Experimental results

## CaMg(CO3)2 (R-3, dolomite, corrected for libration, for C-O, 297 K)
Experimental results
bond length: 1.29 Å

## Li3N (hexagonal, N to apical Li(1) site, for Li-N)
Experimental results
bond length: 1.94 Å

## Li (Fm-3m, fcc, for Li-Li, 78 K)
Experimental results
bond length: 3.11 Å

## ZrH2 (CaF2 type, for Zr-H)
Experimental results
bond length: 2.076 Å

## BaPt(OH)6(H2O) (P21/m, monoclinic, for Pt-O)
Experimental results
bond length: 1.98 Å

## KAlSi3O8 (microcline, mean of four bonds, tetrahedral Al site T10, for Al-O)
Experimental results
bond length: 1.741 Å

## MgCO3 (approximate value, for Mg-O)
Experimental results
bond length: 2.1 Å

## SiO2 (amorphous, glass, mean Si-O distance, for Si-O)
Experimental results
bond length: 1.6 Å